compound	static permittivity (lab-measured)
KNbO3 (orthorhombic mm2, clamped, along x3)	24
CuCl (at 500 kHz, 293 K)	10
ZnTa2O6 (ceramic, at microwave frequencies)	30.3
(Ba0.7Sr0.3)0.995Nd0.005Ti0.99Mn0.01O3 (ceramic, at 1 kHz, 91-98% dense, 298 K)	1876
Si (Fd-3m, diamond, 300 K)	11.6
LiNbO3 (along a, 298 K)	84
NaCl	5.89
Sr3MgTa2O9 (ceramic, at 7 GHz)	22
Pb0.988(Ti0.48Zr0.52)0.976Nb0.024O3 (ceramic, perovskite, tetragonal, poled, free (constant stress), perpendicular to poling axis, in the basal plane)	1730
Al2O3 (amorphous, film, sputtered, 298 K)	9.08
Ba0.995Ce0.005Ti0.99875O3 (ceramic, at 1 kHz, conventionally sintered, mixed tetragonal and orthorhombic, 298 K)	1163
ZnCO3 (smithsonite, at 10 GHz, along c, 290 to 295 K)	9.4